Values from experiment

- Pb (enthalpy of atomization at 298 K, 298 K): cohesive energy (lab-measured) 195 kJ/mol
- Mg (P63/mmc, hcp, sublimation enthalpy at 298 K, 298 K): cohesive energy (lab-measured) 147.1 kJ/mol
- Pt (enthalpy of atomization at 298 K, 298 K): cohesive energy (lab-measured) 565 kJ/mol
- SrO: cohesive energy (lab-measured) 1002 kJ/mol
- Na (standard atomisation enthalpy at 298 K, 298 K): cohesive energy (lab-measured) 107.8 kJ/mol
- Zn: cohesive energy (lab-measured) 130.2 kJ/mol
- Ru (hcp, enthalpy of atomisation at 298 K, 298 K): cohesive energy (lab-measured) 651 kJ/mol
- Ir (fcc, standard enthalpy of atomization at 298 K, 298 K): cohesive energy (lab-measured) 665.2 kJ/mol